formula & method & formation enthalpy [kcal/mol] \\
\hline
CaSn3 (298 K) & experiment & -43 \\
AgCNO (fulminate) & experiment & 43 \\
Cu3N (298 K) & experiment & 18 \\
BeSO4(H2O)2 (298 K) & experiment & -433 \\
K2B8O13 (polycrystal, 298 K) & experiment & -1420 \\
Cu(N3)2 & experiment & 140 \\
Zn2P2O7 (298.15 K) & experiment & -600 \\
Na2S(H2O)4.5 & experiment & -418 \\
H3PO4(H2O) (298.15 K) & experiment & -375 \\
PuF6 (298 K) & experiment & -425 \\
NiSi (298 K) & experiment & -21 \\
Ir2S3 (298 K) & experiment & -58 \\
PuF3 (298 K) & experiment & -371 \\
LaBr3 (298 K) & experiment & -208 \\
SnS2 (298 K) & experiment & -40 \\
Pb2O(SO4) (lanarkite) & experiment & -280 \\
Ag2Se (298 K) & experiment & -10 \\
Na2PtBr6 (298 K) & experiment & -222 \\
BaSi2O5 (298 K) & experiment & -586 \\
Ho2O3 (body-centred cubic, 298.15 K) & experiment & -450 \\
MgO (Fm-3m, rock salt) & experiment & -144 \\
CoSO4 (298 K) & experiment & -206 \\
TeBr4 (298 K) & experiment & -46 \\
CeN (298 K) & experiment & -78 \\